Experimental results

formula, source, piezoelectric coefficient e15 [C/m²]
AlN (hexagonal), experimental, -0.48
LiNbO3, experimental, 3.67